Measurements on Sn (273 K) yield a linear thermal expansion coefficient of 21 10⁻⁶/K.